| formula | work function [eV], lab-measured |
|---|---|
| Ru (polycrystal) | 4.6 |
| Co (film, polycrystalline film) | 5 |
| Th (Fm-3m, fcc (α-Th)) | 3.4 |
| Si (approximate value) | 4.6 |